Experimental results

Measurements on Gd0.9Ir4Sb10.2Sn1.8 (Im-3, filled skutterudite) yield a Curie-Weiss temperature of -19.6 K.
By experiment, one obtains for FeO (rock-salt) a Curie-Weiss temperature of -570 K.
Measurements on CeRuSn3 (Pm-3n, Pr3Rh4Sn13 type, Curie-Weiss fit above 100 K) yield a Curie-Weiss temperature of -38 K.
Measurements on Tb (hcp) yield a Curie-Weiss temperature of 236 K.
Measurements on TbZnSi (P6/mmm, AlB2 type) yield a Curie-Weiss temperature of 40 K.
Measurements on Cr(NH3)6Cl2 yield a Curie-Weiss temperature of 0 K.
By experiment, one obtains for MnTe a Curie-Weiss temperature of -690 K.
By experiment, one obtains for VCl3 (R-3, BiI3 type, 90 to 293 K) a Curie-Weiss temperature of -35 K.
Measurements on Cs2IrCl6 (Fm-3m) yield a Curie-Weiss temperature of -4 K.
Measurements on Er2Ti2O7 (Fd-3m, pyrochlore) yield a Curie-Weiss temperature of -22 K.
By experiment, one obtains for TmCuAl (Fe2P type) a Curie-Weiss temperature of -8 K.
Measurements on CoO (Fm-3m, NaCl type) yield a Curie-Weiss temperature of -330 K.